As measured, Pb0.8Sn0.2Te (Fm-3m, NaCl type, 77 K) is found to have a band gap of 0.1 eV. As measured, InN (hexagonal) is found to have a band gap of 0.67 eV. As measured, Si (Fd-3m, diamond) is found to have a band gap of 1.17 eV. In(OH)3 was studied experimentally, and its band gap equals 5.15 eV. CsInSnS4 (α, orthorhombic) was studied experimentally, and its band gap equals 2.92 eV. CaTiO3 (film, indirect, polycrystalline film, low-energy EELS) was studied experimentally, and its band gap equals 3.83 eV. As measured, BeTe is found to have a band gap of 3.0 eV. TmSe0.6Te0.4 was studied experimentally, and its band gap equals 0.04 eV. CdSe (P63mc, wurtzite, 0 K) was studied experimentally, and its band gap equals 1.84 eV. InAs (non-passivated) was studied experimentally, and its band gap equals 0.36 eV. As measured, Si (crystalline) is found to have a band gap of 1.12 eV. As measured, GaSb (zincblende, 0 K) is found to have a band gap of 0.82 eV.